Values from experiment

In the laboratory, MgSiO3 (clinoenstatite, 298.15 K) shows a formation enthalpy of -1547.8 kJ/mol.

In the laboratory, Na2S (298 K) shows a formation enthalpy of -373 kJ/mol.

In the laboratory, Ag2S (α, 298.15 K) shows a formation enthalpy of -33 kJ/mol.

In the laboratory, Dy2(SeO3)3(H2O)8 (amorphous, octahydrate, water content assumed, 298 K) shows a formation enthalpy of -5158.4 kJ/mol.

In the laboratory, H0.21VO2.33 (298 K) shows a formation enthalpy of -773.74 kJ/mol.

According to lab measurements, Na2CrO4 (298 K) has a formation enthalpy of -1342.2 kJ/mol.

According to lab measurements, Ca3Al2Si3O12 (grossular, derived from experimental results, 298 K) has a formation enthalpy of -6636.5 kJ/mol.

In the laboratory, Al2O3 (R-3c, α (corundum), 298 K) shows a formation enthalpy of -1668.2 kJ/mol.

In the laboratory, Lu2O3 shows a formation enthalpy of -1879 kJ/mol.

In the laboratory, ZnO shows a formation enthalpy of -354.3 kJ/mol.

According to lab measurements, TiO (α-TiO, 298 K) has a formation enthalpy of -519 kJ/mol.

According to lab measurements, Al2O3 has a formation enthalpy of -1680 kJ/mol.